Q: What hole mobility has been measured for Te (trigonal, 298 K)?
A: 0.057 m²/(V s).

Q: What hole mobility has been measured for HgTe (intrinsic, 300 K)?
A: 0.016 m²/(V s).

Task: give the experimental result for C (Fd-3m, diamond, highest value, Hall, 300 K).
Answer: hole mobility 0.14 m²/(V s)

Task: give the experimental result for Ge (approximate value, 300 K).
Answer: hole mobility 0.2 m²/(V s)